compound, source, defect level above the valence band [eV]
"Si (Ni-related hole trap, for Ni)", measured, 0.21